Values from experiment

Y by measurement -> Young's modulus 63.6 GPa
Mg91Y5Cu4 (amorphous, rapidly quenched ribbon) by measurement -> Young's modulus 30 GPa
Al2O3 (film, 1.5 um sputtered film on SS304, about 60 nm depth) by measurement -> Young's modulus 270 GPa
AlN (film, effective modulus E*, sputtered coating on stainless steel) by measurement -> Young's modulus 184.4 GPa
Cu (bulk reference value, conventional grain size) by measurement -> Young's modulus 130 GPa
Si3N4 (reinforcement fibre or whisker) by measurement -> Young's modulus 380 GPa
Mo (polycrystal, wire) by measurement -> Young's modulus 359 GPa
Be (polycrystal, cast and extruded, approximate, 298 K) by measurement -> Young's modulus 276 GPa
ZnS (β) by measurement -> Young's modulus 82.5 GPa
Lu (hcp, 300 K) by measurement -> Young's modulus 68.6 GPa
Al2O3 (ceramic, 96-99.5% purity) by measurement -> Young's modulus 370 GPa
Ti (polycrystal, commercial purity, grade 2, tensile, 300 K) by measurement -> Young's modulus 117 GPa
Cu (oxygen-free copper, 99.92% min) by measurement -> Young's modulus 117 GPa
ZnS (sphalerite, isotropic mean value for mineral) by measurement -> Young's modulus 70.1 GPa
WN by measurement -> Young's modulus 390 GPa
UO2 (1373 K) by measurement -> Young's modulus 173 GPa
Zr by measurement -> Young's modulus 101 GPa
Zr41Ti14Cu12.5Ni10Be22.5 (amorphous) by measurement -> Young's modulus 101 GPa
Li0.12Na0.88Ta0.05Nb0.95O3 (ceramic, conventional ceramic, 85% P21ma and 14% R3c polymorphs) by measurement -> Young's modulus 112.9 GPa
Ag (fibre or wire) by measurement -> Young's modulus 74 GPa
Co (polycrystal, annealed, 99.9% Co, 294 K) by measurement -> Young's modulus 207 GPa
Si3N4 (ceramic, β, pressureless sintered, with sintering additives, not fully dense single phase, 298 K) by measurement -> Young's modulus 294 GPa
CaF2 (polycrystal, hot-pressed Irtran, 773 K) by measurement -> Young's modulus 96.5 GPa
B4C (298 K) by measurement -> Young's modulus 446.7 GPa
Si3N4 (ceramic, sintered, typical grade, 298 K) by measurement -> Young's modulus 250 GPa
Gd3Sc2Ga3O12 (Ia-3d, garnet) by measurement -> Young's modulus 212 GPa
MgO (polycrystal, corrected to zero porosity, 273 K) by measurement -> Young's modulus 306 GPa
C (Fd-3m, (111) face, diamond, for the (111) plane) by measurement -> Young's modulus 1164 GPa
VN (cubic, 298 K) by measurement -> Young's modulus 380 GPa
Al (along [001]) by measurement -> Young's modulus 63.7 GPa
Be (298 K) by measurement -> Young's modulus 303 GPa
Si (5 um thick SOI layer, along [110]) by measurement -> Young's modulus 157 GPa